Reported measurements

UO2 (fcc, 298 K) | lab-measured | thermal conductivity 8.7 W/(m K)
Cr2AlC (211 MAX phase, 298 K) | lab-measured | thermal conductivity 23 W/(m K)
SiC (n-type, 1e17 cm-3 N impurity, 300 K) | lab-measured | thermal conductivity 490 W/(m K)
NiTi (martensite) | lab-measured | thermal conductivity 8.6 W/(m K)
SiC (ceramic, 98% SiC with free Si, 2-5% porosity, 373 K) | lab-measured | thermal conductivity 55.6 W/(m K)
Rb (solid at the melting point, 312 K) | lab-measured | thermal conductivity 58 W/(m K)
Si (diamond cubic, 293 K) | lab-measured | thermal conductivity 142 W/(m K)
ZrSiO4 (I41/amd, zircon, 1273 K) | lab-measured | thermal conductivity 3.72 W/(m K)
Al67.8Pd22.2Re10.0 (icosahedral quasicrystal, 298 K) | lab-measured | thermal conductivity 0.76 W/(m K)
Cu0.706Zn0.294 (composition converted from weight percent, 298 K) | lab-measured | thermal conductivity 120 W/(m K)
Al2O3 (α, approximate value, filler) | lab-measured | thermal conductivity 30 W/(m K)
La2Zr2O7 | lab-measured | thermal conductivity 1.5 W/(m K)
SiO2 (amorphous, fused quartz, typical approximate value) | lab-measured | thermal conductivity 1.2 W/(m K)
NiO (ceramic, corrected to zero porosity, 673 K) | lab-measured | thermal conductivity 7.158 W/(m K)
Fe (Im-3m, alpha, bcc, 273 K) | lab-measured | thermal conductivity 75.3 W/(m K)
S (rhombic, 293 K) | lab-measured | thermal conductivity 0.25 W/(m K)
Ca5(PO4)3F | lab-measured | thermal conductivity 2 W/(m K)
ZrC (ceramic, cubic, hot pressed) | lab-measured | thermal conductivity 20.5 W/(m K)
Bi8Sb30Te62 (film, nanocrystalline, 150 nm grains, 298 K) | lab-measured | thermal conductivity 0.6 W/(m K)
EuB6 (Pm-3m, CaB6 type) | lab-measured | thermal conductivity 20.5 W/(m K)
VSi2 (1100 K) | lab-measured | thermal conductivity 27.4 W/(m K)
Pu (293 K) | lab-measured | thermal conductivity 6.7 W/(m K)
Lu3Al5O12 (201 K) | lab-measured | thermal conductivity 12.2 W/(m K)
B4C | lab-measured | thermal conductivity 43 W/(m K)